Values from experiment

| formula | unit cell, lab-measured |
|---|---|
| FeSe (P63/mmc, NiAs type, 298 K) | a = 3.62 Å, c = 5.92 Å |
| Pu5Pb4 (hexagonal) | a = 9.52 Å |
| GaP (F-43m, zincblende) | a = 5.45 Å |
| LuC2 (I4/mmm, CaC2 type, 297 K) | a = 3.56 Å, c = 5.96 Å |
| Li0.6Mn0.1Ti0.1Fe2.2O4 (ceramic, spinel) | a = 8.32 Å |
| HfN0.74 (Fm-3m, B1) | a = 4.52 Å |
| SiO2 (coesite, c-unique setting, gamma = 120 deg) | a = 7.17 Å, b = 7.17 Å, c = 12.38 Å |
| Ni0.2Mg0.8Fe2O4 (Fd-3m, ceramic, spinel, quenched from 1570 K) | a = 8.37 Å |
| TiN0.8C0.2 (Fm-3m, NaCl type (B1)) | a = 4.24 Å |
| Al(OH)3 (gibbsite (γ)) | a = 8.64 Å, b = 5.07 Å, c = 9.72 Å |
| Zr0.87Ce0.13O2 (polycrystal, monoclinic, nominal composition, coexisting with tetragonal phase, 298 K) | a = 5.19 Å, b = 5.22 Å, c = 5.38 Å |
| Ag3AuS2 (h, cubic, 693 K) | a = 4.97 Å |
| Nd1.1Fe4B4 (tetragonal) | a = 7.11 Å |
| MnS (F-43m, zincblende, red form, 298 K) | a = 5.6 Å |
| YbBa2Cu3O7 (orthorhombic) | a = 3.8 Å, b = 3.87 Å, c = 11.65 Å |
| Mg0.5AlMn1.5O4 (spinel) | a = 8.26 Å |
| Mn3As (D0d) | a = 3.78 Å, b = 3.78 Å, c = 16.26 Å |
| ZrS3 (ZrSe3 type, variant A) | a = 5.12 Å, b = 3.62 Å, c = 8.98 Å |
| Ba(Lu0.5Ta0.5)O3 (Fm-3m, (NH4)3FeF6 type ordered perovskite) | a = 8.37 Å |
| CdY4S7 (Y5S7 type) | c = 11.49 Å |
| Si (cubic) | a = 5.43 Å |
| Ti2AlC (polycrystal) | a = 3.06 Å, c = 13.65 Å |
| Pb2Bi2S5 (cosalite) | a = 23.89 Å, b = 4.06 Å, c = 19.14 Å |
| MnBi (P63/mmc, NiAs type, 298 K) | a = 4.29 Å, c = 6.13 Å |
| Pt (fcc) | a = 3.92 Å |
| Hf5Ge3 (P63/mcm, D8_8) | a = 7.94 Å, c = 5.54 Å |
| Na21Fe(SO4)10Cl3 (I-43d, d'ansite-(Fe)) | a = 15.88 Å |
| Pr2Si2O7 (G-type) | a = 5.4 Å |
| GeSe0.6Te0.4 (cubic, 705 K) | a = 5.84 Å |
| PbTiO3 (perovskite cell, c/a 1.063) | a = 3.9 Å |
| TaTe2 (NbTe2 type, monoclinic, 298 K) | a = 19.31 Å, b = 3.65 Å, c = 9.38 Å |
| InY (Pm-3m, CsCl type, 298 K) | a = 3.81 Å |